Laboratory data

composition & method & unit cell \\
\hline
LaMnO3 & experiment & a = 5.54 Å, b = 5.74 Å, c = 7.7 Å \\
XeF6 (phase III, monoclinic) & experiment & a = 16.8 Å, b = 23.93 Å, c = 16.95 Å \\
YBa2(Cu0.975Co0.025)3O7 (polycrystal, orthorhombic 123, oxygen-annealed, nominal oxygen content 7) & experiment & a = 3.86 Å, b = 3.88 Å, c = 11.64 Å \\
Ga2S3 (P63mc, β (B4), modification above 550 C) & experiment & a = 3.69 Å, c = 6.03 Å \\
ZnLu2S4 (Er2MnS4 type) & experiment & a = 7.66 Å, b = 13.18 Å, c = 6.25 Å \\
CoSbS (willyamite, pseudo-cubic cell) & experiment & a = 5.86 Å \\
KHgP3O9 (NaBaP3O9 type) & experiment & a = 11.16 Å, b = 12.46 Å, c = 5.62 Å \\
BaNb8O14 (I) & experiment & a = 9.31 Å, b = 10.33 Å, c = 5.95 Å \\
NiSb (NiAs type) & experiment & a = 3.92 Å \\
Ti2N (I41/amd, α, tetragonal) & experiment & a = 4.14 Å, c = 8.8 Å \\
CaZrF6 (ordered ReO3 type, cubic, 298 K) & experiment & a = 8.47 Å \\
EuBaSrCu3O6.9 (tetragonal, oxygen content approximate) & experiment & a = 3.84 Å \\
Dy2FeGa8 (P4/mmm, Ho2CoGa8 type) & experiment & a = 4.23 Å, c = 11.1 Å \\
K2Al22O34 (P63/mmc, β-alumina) & experiment & a = 5.6 Å, c = 22.73 Å \\
Nb3Si (P42/n, Ti3P type) & experiment & a = 10.23 Å, c = 5.18 Å \\
Hg5O4Cl2 (pinchite) & experiment & a = 11.54 Å, b = 6.08 Å, c = 11.64 Å \\
Tb3Co2Ge4 (B2/m setting, unique axis c) & experiment & a = 10.69 Å, b = 8.07 Å, c = 4.16 Å \\
LaCrO3 (perovskite, cubic or pseudocubic perovskite cell; oxygen content given as 3-x) & experiment & a = 3.88 Å \\
Ag3O (P-31m) & experiment & a = 5.32 Å, c = 4.95 Å \\
LaCl3 & experiment & a = 7.48 Å, c = 4.38 Å \\
B4C (B4C type) & experiment & a = 5.6 Å, c = 12.12 Å \\
Ga (A11, 293 K) & experiment & a = 4.52 Å \\
CaCO3 (P63/mmc, vaterite, hexagonal pseudo-cell, Z = 2) & experiment & a = 4.13 Å, c = 8.49 Å \\
Th7S12 (P63/m, Th7S12 type) & experiment & a = 11.06 Å, c = 3.99 Å \\
Ba(Cu0.5W0.5)O3 (tetragonal perovskite) & experiment & a = 7.88 Å, c = 8.61 Å \\
AlB12 (β, indexed as tetragonal cell, 300 K) & experiment & c = 5.09 Å \\
C9AlBr5 (stage 1 graphite intercalation compound, c-axis identity period (layer repeat)) & experiment & c = 10.24 Å \\
YFeO3 (orthorhombic perovskite (GdFeO3 type)) & experiment & a = 5.28 Å, b = 5.6 Å, c = 7.6 Å \\
FeO (Fm-3m, rock-salt) & experiment & a = 4.3 Å \\
Ca0.82Th0.18F2.36 (Fm-3m, powder, fluorite-related) & experiment & a = 5.59 Å \\
Na3TiV(PO4)3 (powder, NASICON) & experiment & a = 8.76 Å, c = 21.7 Å \\
Ni3W3C (Fd-3m, E9_3) & experiment & a = 11.15 Å \\